Reported measurements

formula	ordered moment (measured) [μB]
CoO (for Co)	3.8
YBa2Cu3O6.38 (plane Cu2 site, saturation value, for Cu, in the basal plane)	0.28
ErNi4B (for Er, along c, 1.6 K)	8.7
Y(Mn0.4Fe0.6)12 (I4/mmm, 8i site, average over Mn and Fe, for Mn/Fe, 78 K)	0.98
U3Sb4 (I-43d, Th3P4 type, U1-4 sites, net moment along [001], for U)	1.72
UNi2Al3 (hexagonal, approximate amplitude of incommensurate spin density wave, for U)	0.2
Cr (incommensurate spin density wave, below Néel point, for Cr)	0.59
UAs (for U, 4 K)	2.2